Values from experiment

In the laboratory, Er2Fe14BH2.58 (P42/mnm, 4c site, for Fe, 25 K) shows an ordered moment of 2.05 μB.
In the laboratory, Ca2CuO3 (very low temperature, for Cu) shows an ordered moment of 0.09 μB.
According to lab measurements, Co2SiO4 (Pnma, olivine, for Co) has an ordered moment of 3.3 μB.
In the laboratory, SmRu4P12 (filled skutterudite, ordered dipolar moment below the 16.5 K metal-insulator transition, for Sm) shows an ordered moment of 0.35 μB.
According to lab measurements, Dy3Al5O12 (Ia-3d, for Dy, 1.3 K) has an ordered moment of 9 μB.
In the laboratory, Cr2WO6 (P42/mnm, for Cr, 4.2 K) shows an ordered moment of 2.14 μB.
According to lab measurements, DyPd2Si2 (helicoidal magnetic order, for Dy, 2 K) has an ordered moment of 9.6 μB.
According to lab measurements, MnPt3 (Pm-3m, Cu3Au (L1_2) type, parallel to Mn moment, for Pt, 77 K) has an ordered moment of 0.17 μB.